Experimental results

| composition | heat capacity [J/(mol K)], lab-measured |
|---|---|
| S (rhombic, 298.28 K) | 22.44 |
| Al (technical grade) | 24.3 |
| Si3N4 (ceramic, engineering ceramic, density 3275 kg/m3, 298 K) | 110 |
| NiSi (290 to 373 K) | 46.3 |
| SrS (Fm-3m, B1, 298 K) | 48.7 |
| Ba0.917Ca0.083TiO3 (ceramic, 298 K) | 112 |
| Rh (fcc, 273 K) | 25.3 |
| Eu (300 K) | 27 |
| B4C (298.15 K) | 53.096 |
| Ce (298.15 K) | 27 |
| Pb3O4 (powder) | 147.2 |
| Se (amorphous, 291 to 311 K) | 31.3 |
| Cs | 31.1 |
| K (298 K) | 29.6 |
| S | 24.74 |
| PbO (litharge, 293 K) | 48.6 |
| C (Fd-3m, diamond, 273 K) | 5.22 |
| ThC2 (monoclinic) | 51 |
| InS (298 K) | 48.1 |
| Sb (273 to 373 K) | 26.1 |
| NaNH2 (298 K) | 66.2 |
| Gd (hexagonal, 298 K) | 36.2 |
| KClO4 (298 K) | 112.4 |
| Ti4AlN3 (ceramic, 298 K) | 150 |
| Zn | 25.24 |
| Mo (Im-3m, bcc, 293 K) | 23.9 |
| Ca (Fm-3m, α (A1), 298 K) | 27.4 |
| Dy | 27 |
| Cu (mean over 20 to 100 C, 293 to 373 K) | 24.5 |
| SiC (298 K) | 26.64 |
| Gd (298 K) | 37.03 |
| Cr (293 K) | 23.21 |